Experimental results

In the laboratory, LuPdGa2 (MgCuAl2 type) shows a unit cell of a = 4.33 Å, b = 9.95 Å.
In the laboratory, LaAlO3 (perovskite (E2_1), indexed as cubic perovskite type) shows a unit cell of a = 3.79 Å.
In the laboratory, ZnS (15R, hexagonal axes) shows a unit cell of a = 3.82 Å, c = 46.79 Å.
In the laboratory, Bi2Sr2CuO6 (2201) shows a unit cell of a = 5.36 Å, b = 5.37 Å, c = 24.62 Å.